Values from experiment

[lab-measured] InP (acceptor, for C): defect level above the valence band = 41.3 meV
[lab-measured] InSb (acceptor, for Zn): defect level above the valence band = 8 meV
[lab-measured] InP (acceptor, In site, for Hg): defect level above the valence band = 95 meV
[lab-measured] Ge (substitutional acceptor, 0/- transition, enthalpy from free-energy analysis, for Cu): defect level above the valence band = 41.3 meV